Values from experiment

By experiment, one obtains for Ag2BaSiSe4 (tetragonal) a unit cell of a = 7.066 Å, c = 8.233 Å.
By experiment, one obtains for Co2FeGa (298 K) a unit cell of a = 5.737 Å.
By experiment, one obtains for Ba2BiYO6 (Fm-3m, ordered perovskite) a unit cell of a = 8.568 Å.
By experiment, one obtains for PtHg2 (tetragonal) a unit cell of a = 4.68 Å, c = 2.91 Å.
By experiment, one obtains for P (black, orthorhombic (A16), 298 K) a unit cell of a = 3.32 Å, b = 4.39 Å, c = 10.52 Å.
Measurements on GaSe (P63/mmc, β) yield a unit cell of a = 3.759 Å, c = 16.04 Å.
Measurements on NdPO4(H2O)0.5 (P6222, hexagonal) yield a unit cell of a = 7.001 Å, c = 6.39 Å.
By experiment, one obtains for (NH4)3K(H2P2O7)2 (triclinic cell) a unit cell of a = 7.95 Å, b = 7.27 Å, c = 7.184 Å.
Measurements on Cd5.95Rb0.1Al12Si12O48 (Pm-3m, zeolite A) yield a unit cell of a = 12.25 Å.
By experiment, one obtains for PbFe3(OH)6(AsO4)(SO4) (R-3m, beudantite) a unit cell of a = 7.315 Å, c = 17.035 Å.
Measurements on Pr2Al0.5Si2.5O3.5N3.5 (tetragonal) yield a unit cell of a = 7.783 Å, c = 5.086 Å.
By experiment, one obtains for (TeO)0.86Mo7.48V1.52NbO28 (powder, M1) a unit cell of a = 21.134 Å, b = 26.647 Å, c = 4.014 Å.
Measurements on TiN0.26H0.15 (P-3m1, ordered hexagonal) yield a unit cell of a = 2.978 Å, c = 4.795 Å.
Measurements on SrHg (Pm-3m, B2) yield a unit cell of a = 3.955 Å.
By experiment, one obtains for Ti6Ni16Ge7 (Fm-3m, Mg6Cu16Si7 type) a unit cell of a = 11.421 Å.
By experiment, one obtains for UIr2Si2 (P4/nmm, CaBe2Ge2 type) a unit cell of a = 4.085 Å, c = 9.835 Å.
By experiment, one obtains for ZnCr2O4 (Fd-3m, zincochromite, spinel type) a unit cell of a = 8.352 Å.
By experiment, one obtains for GeP5 (R-3m, arsenic type, disordered) a unit cell of a = 3.457 Å, c = 10.001 Å.
By experiment, one obtains for PbU2S5 (orthorhombic) a unit cell of a = 7.44 Å, b = 8.27 Å, c = 11.75 Å.
By experiment, one obtains for Li3Sb (P63/mmc, α, D0_18) a unit cell of a = 4.701 Å, c = 8.309 Å.
By experiment, one obtains for Y3Fe5O12 (garnet) a unit cell of a = 12.37 Å.
By experiment, one obtains for UO2.82 (Pm-3m, ReO3 type, cation vacancies) a unit cell of a = 4.146 Å.
By experiment, one obtains for Tm2Fe17C3 a unit cell of a = 8.6 Å, c = 8.43 Å.
Measurements on CuScO2 (P63/mmc, delafossite, 2H) yield a unit cell of a = 3.223 Å, c = 11.413 Å.
By experiment, one obtains for DyBr3(H2O)6 (monoclinic) a unit cell of a = 9.969 Å, b = 6.733 Å, c = 8.102 Å.
By experiment, one obtains for Sn4Pb4FeSb2S15 (incaite, triclinic) a unit cell of a = 5.82 Å, b = 5.78 Å, c = 17.26 Å.
By experiment, one obtains for La1.9Ba0.1CuO3.97 (powder, orthorhombic distorted K2NiF4 type, quenched from 1100 C in air) a unit cell of a = 5.359 Å, b = 5.364 Å, c = 13.245 Å.
By experiment, one obtains for NH4Al(SO4)2(H2O)12 (Pa-3, cubic alum) a unit cell of a = 12.18 Å.
By experiment, one obtains for Li3Pb (cubic fcc) a unit cell of a = 6.687 Å.
By experiment, one obtains for MgAl2O4 (Fd-3m, spinel) a unit cell of a = 8.102 Å.
By experiment, one obtains for Sm2SnS5 (orthorhombic) a unit cell of b = 7.76 Å.
Measurements on HfBe2 (P6/mmm, AlB2 type) yield a unit cell of a = 3.783 Å, c = 3.163 Å.